Measured properties

| formula | refractive index, experimental |
|---|---|
| LiNbO3 (at 310 nm, in the basal plane) | 2.8 |
| PbF2 (Fm-3m, at 1000 nm, fluorite) | 1.7 |
| Ba5(AsO4)3Cl (at 589 nm, in the basal plane) | 1.9 |
| Si (typical approximate value) | 3.4 |
| Fe2O3 (film, at 550 nm, sol-gel dip coating, wavelength approximate) | 2.4 |
| Fe2(PO4)(OH) (at 589 nm, satterlyite, natural sample, in the basal plane) | 1.7 |
| Mn4Be3(SiO4)3S (at 589 nm, helvine, natural mineral) | 1.7 |
| PbO (at 590 nm) | 2.5 |
| Ca(OH)2 (at 589 nm, portlandite, along c) | 1.5 |
| Ba2NaNb5O15 (at 1064 nm, orthorhombic, greatest principal value, 303 K) | 2.3 |
| SiO2 (amorphous, film, at 500 nm, electron-beam evaporated) | 1.5 |
| InN (over 900-1200 nm) | 3 |
| CaSO4(H2O)2 (at 589 nm) | 1.5 |
| Al2O3 (film, sol-gel dip coating, visible) | 1.6 |
| ZrO2 (film) | 1.9 |
| ZnO (at 450 nm, hexagonal (6mm), along c) | 2.1 |
| K2Ce(NO3)6 (at 589 nm, middle principal value) | 1.7 |
| Na2HPO4(H2O)7 (monoclinic, single listed value) | 1.4 |
| HKMg(CO3)2(H2O)4 (at 589 nm, least principal value) | 1.4 |
| InAs0.6P0.4 (at 5000 nm) | 3.3 |
| CaMg(AsO4)(OH)(H2O)5 (P21/m, at 589 nm, camgasite, greatest principal value) | 1.6 |
| CaBePO4(OH) (at 589 nm, hydroxyl-herderite, brown natural crystal, 0.20% F, middle principal value) | 1.6 |
| SiO2 (amorphous, at 589 nm, approximate value) | 1.4 |
| ZnS (film, evaporated polycrystalline) | 2.3 |